In the laboratory, SiO2 (coesite, 298 K) shows an elastic constant C23 of 35.6 GPa.
In the laboratory, Mg2SiO4 (wadsleyite, adiabatic, 298 K) shows an elastic constant C23 of 105 GPa.